Task: give the experimental result for Ag8SnSe6 (orthorhombic, X-ray density).
Answer: density 7.072 g/cm³

Task: give the experimental result for Pb5Cl(AsO4)3 (mimetite, artificial crystals).
Answer: density 7.12 g/cm³